According to lab measurements, CdGa2S4 (I-4, n-type, rough guide value, 298 K) has an electron mobility of 60 cm²/(V s).